Experimental results

Q: What density has been measured for ZnAl2Te4?
A: 5 g/cm³.

Task: give the experimental result for Al2(SO4)(OH)4(H2O)7 (aluminite).
Answer: density 1.7 g/cm³

Q: What density has been measured for GaSb (965 K)?
A: 5.6 g/cm³.

Q: What density has been measured for NaCl?
A: 2.1 g/cm³.

Task: give the experimental result for Ca5(SiO4)2(CO3) (P21/c, spurrite).
Answer: density 3 g/cm³

Q: What density has been measured for PbCO3 (cerussite, specific gravity, natural gem mineral)?
A: 6.5 g/cm³.

Task: give the experimental result for Rh2O3 (Pbcn, high-pressure orthorhombic, directly measured density).
Answer: density 8.3 g/cm³

Task: give the experimental result for Cu (nominal value, 300 K).
Answer: density 8.9 g/cm³

Q: What density has been measured for Fe (Im-3m, polycrystal, α (bcc), calculated from X-ray unit cell, 298 K)?
A: 7.9 g/cm³.

Q: What density has been measured for SiO2 (high cristobalite (cubic, called α in source), at the transition temperature)?
A: 2.2 g/cm³.

Q: What density has been measured for Mn3Al2Ge3O12 (Ia-3d, garnet)?
A: 5 g/cm³.

Task: give the experimental result for Ag3SbS3 (pyrargyrite, mineral, specific gravity).
Answer: density 5.8 g/cm³

Q: What density has been measured for Ag2HgGeS4 (orthorhombic)?
A: 5.6 g/cm³.

Task: give the experimental result for PbO (powder, massicot, pigment).
Answer: density 9.4 g/cm³

Task: give the experimental result for Na2S2O3(H2O)5.
Answer: density 1.7 g/cm³

Q: What density has been measured for Na1.72Al10.66Li0.30O17 (R-3m, beta″ alumina, calculated from X-ray cell)?
A: 3.3 g/cm³.

Task: give the experimental result for Cu (annealed).
Answer: density 8.9 g/cm³

Task: give the experimental result for Nb2C (P-3m1, Mo2C type).
Answer: density 7.9 g/cm³

Q: What density has been measured for LaB4?
A: 5.4 g/cm³.

Task: give the experimental result for FeAl2O4 (spinel, 298 K).
Answer: density 4.3 g/cm³

Task: give the experimental result for ScCl3 (R-3, D0_5 type).
Answer: density 2.4 g/cm³

Q: What density has been measured for Kr (Fm-3m, fcc, 0 K)?
A: 3.1 g/cm³.

Q: What density has been measured for AgGaTe2 (I-42d, chalcopyrite, 298 K)?
A: 6.1 g/cm³.

Task: give the experimental result for Fe (technically pure, 298 K).
Answer: density 7.9 g/cm³

Task: give the experimental result for Ag (fcc, annealed, 293 K).
Answer: density 10 g/cm³

Task: give the experimental result for Ag (approximate value, 373 K).
Answer: density 11 g/cm³

Task: give the experimental result for PrSBr (P21/c, β, monoclinic).
Answer: density 5 g/cm³

Task: give the experimental result for Sr2Bi (I4/mmm, La2Sb type).
Answer: density 5.8 g/cm³

Task: give the experimental result for In4SnS4 (cubic, calculated from X-ray cell).
Answer: density 5 g/cm³

Task: give the experimental result for BeB12 (P41212, tetragonal, 300 K).
Answer: density 2.4 g/cm³

Task: give the experimental result for K2TiSi3O9(H2O) (P212121, powder, calculated from X-ray cell).
Answer: density 2.7 g/cm³

Q: What density has been measured for Zn3P2 (tetragonal)?
A: 4.7 g/cm³.